Measured properties

compound & method & density [g/cm³] \\
\hline
Mo2C (β, hcp) & experiment & 9.18 \\
Yb (fcc) & experiment & 6.96 \\